composition, source, heat of adsorption [kJ/mol]
"Ru ((0001) face, hcp, initial or plateau value at low coverage, for H2)", measured, 120
"NaCl (second-law, tracer amounts, for TaCl5)", measured, 96